Measured properties

Ba2NaNb5O15 (along a, 473 to 523 K) by measurement -> linear thermal expansion coefficient 14 10⁻⁶/K
SiC (whiskers) by measurement -> linear thermal expansion coefficient 4 10⁻⁶/K
HfO2 (monoclinic) by measurement -> linear thermal expansion coefficient 6.1 10⁻⁶/K
U3Si (ε, tetragonal, 373 to 673 K) by measurement -> linear thermal expansion coefficient 13.8 10⁻⁶/K
BeF2 (amorphous, glass, below Tg, 300 to 500 K) by measurement -> linear thermal expansion coefficient 6.8 10⁻⁶/K
Te (along a) by measurement -> linear thermal expansion coefficient 30 10⁻⁶/K
Mn2SiO4 (tephroite, along b, 300 K) by measurement -> linear thermal expansion coefficient 8.8 10⁻⁶/K
InP (F-43m, sphalerite, preferred mean value, 298 K) by measurement -> linear thermal expansion coefficient 4.3 10⁻⁶/K
Nb3B2 (300 to 1300 K) by measurement -> linear thermal expansion coefficient 13.8 10⁻⁶/K
Cr (cubic, 273 to 373 K) by measurement -> linear thermal expansion coefficient 6.6 10⁻⁶/K
Sb (288 to 374 K) by measurement -> linear thermal expansion coefficient 10.9 10⁻⁶/K
Cr (bcc, 293 to 313 K) by measurement -> linear thermal expansion coefficient 6.5 10⁻⁶/K
Al2O3 (ceramic, sintered cutting-tool alumina) by measurement -> linear thermal expansion coefficient 7.5 10⁻⁶/K
MnFe2O4 (spinel, 1073 K) by measurement -> linear thermal expansion coefficient 12.5 10⁻⁶/K
KCl (1000 K) by measurement -> linear thermal expansion coefficient 62.1 10⁻⁶/K
SrLaAlO4 (K2NiF4 type, along a, 298 to 1273 K) by measurement -> linear thermal expansion coefficient 9.43 10⁻⁶/K
Al23O27N5 (ceramic, AlON, 303 to 1173 K) by measurement -> linear thermal expansion coefficient 7.5 10⁻⁶/K
ThO2 (273 to 1500 K) by measurement -> linear thermal expansion coefficient 9.6 10⁻⁶/K
UN (1000 K) by measurement -> linear thermal expansion coefficient 8.8 10⁻⁶/K
Al0.9908Mo0.0092 (rapidly quenched foil, 3.2 wt% Mo, 423 K) by measurement -> linear thermal expansion coefficient 19.85 10⁻⁶/K
MgO (ceramic, periclase, mean, sintered, fairly high purity, 273 to 1173 K) by measurement -> linear thermal expansion coefficient 13.7 10⁻⁶/K
Al2O3 (ceramic, commercial sintered alumina, 99.5 wt% Al2O3, 293 to 1073 K) by measurement -> linear thermal expansion coefficient 7.7 10⁻⁶/K
Gd2O3 (mean) by measurement -> linear thermal expansion coefficient 10.5 10⁻⁶/K
Mn3.25Ga0.525Cu0.225N (Pm-3m, cubic antiperovskite, negative expansion region, below 120 K) by measurement -> linear thermal expansion coefficient -22.8 10⁻⁶/K
Al2TiO5 (along a, 293 to 793 K) by measurement -> linear thermal expansion coefficient -2.9 10⁻⁶/K
Th (Fm-3m, fcc) by measurement -> linear thermal expansion coefficient 11.1 10⁻⁶/K
GaN (P63mc, wurtzite, bulk, along c, 300 to 350 K) by measurement -> linear thermal expansion coefficient 2.8 10⁻⁶/K
BaYCo2O6 (double perovskite, oxygen-deficient (O6-delta), wide-range average, may include chemical expansion, 303 to 1173 K) by measurement -> linear thermal expansion coefficient 16.3 10⁻⁶/K
NaH3(SeO3)2 (P21/c, monoclinic, along principal axis 3 in (010) plane, 213 K) by measurement -> linear thermal expansion coefficient 25.6 10⁻⁶/K
SiC (P63mc, 4H, along c, 300 K) by measurement -> linear thermal expansion coefficient 2.49 10⁻⁶/K
Mg2Sn (100 K) by measurement -> linear thermal expansion coefficient 9.2 10⁻⁶/K
Be (293 to 528 K) by measurement -> linear thermal expansion coefficient 13.4 10⁻⁶/K